Experimental results

- TiO2 (I41/amd, anatase, absorption edge of pigment): optical gap (measured) 3.29 eV
- ZnO (film, nanocrystalline, ultrasonic spray pyrolysis): optical gap (measured) 3.43 eV
- InSb (1e+19 carriers per cm³, degenerate n-type, apparent edge raised by Burstein-Moss shift, optical absorption): optical gap (measured) 0.6 eV
- Be0.10Mg0.34Zn0.56O (P63mc, film, wurtzite): optical gap (measured) 4.5 eV
- CdS (film, direct, Tauc plot, 298 K): optical gap (measured) 2.4 eV
- CuInS2 (film, chalcopyrite, direct; single-phase film sulfurised at 450 C, UV-visible absorption): optical gap (measured) 1.48 eV
- TiO2 (undoped): optical gap (measured) 3.3 eV
- CuInSe2 (film, two-stage selenized, Cu:In:Se = 24.8:24.9:50.3, 298 K): optical gap (measured) 1.02 eV
- Cs2AgF4 (charge-transfer absorption, optical absorption): optical gap (measured) 2.2 eV
- CdLa2S4 (I-43d, Th3P4 type, approximate, optical absorption): optical gap (measured) 2.6 eV
- Fe2O3 (R-3c, film, hematite, indirect, spray-pyrolysis film, optical absorption Tauc plot): optical gap (measured) 2.08 eV
- TiO2 (film, solution-deposited film 79.7 nm thick, direct transition assumed, Tauc extrapolation): optical gap (measured) 3.7 eV
- ZnO (film, direct; Cu-doped p-type, about 3.0 at% Cu, annealed 500 °C, UV-Vis absorption): optical gap (measured) 3.16 eV
- SiC (P63mc, 2H, excitonic gap, optical absorption): optical gap (measured) 3.33 eV
- NiO (film, 20 nm thick, HiPIMS with 15 µs pulses, UV-Vis-NIR spectrophotometry, 298 K): optical gap (measured) 4.09 eV
- ZnO (film, doped with 1 at.% Al, sputtered at 500 C, optical absorption): optical gap (measured) 3.33 eV
- Cu3BiS3 (direct forbidden Tauc fit, optical absorption): optical gap (measured) 1.2 eV
- CuAlS2 (chalcopyrite, excitonic gap, A exciton, absorption, 78 K): optical gap (measured) 3.54 eV
- GaN (extraordinary ray, along c, 300 K): optical gap (measured) 3.5 eV
- LiF (mostly optical values, may exceed electronic gap): optical gap (measured) 12.0 eV
- Cs2AgSbBr6 (film, double perovskite, evaluated as indirect gap; gap type not established, UV-visible spectroscopy): optical gap (measured) 1.89 eV
- CdGa2Se4 (perpendicular orientation): optical gap (measured) 2.57 eV
- CuGaSe2 (I-42d, chalcopyrite, direct): optical gap (measured) 1.68 eV
- NaNO2 (293 K): optical gap (measured) 3.14 eV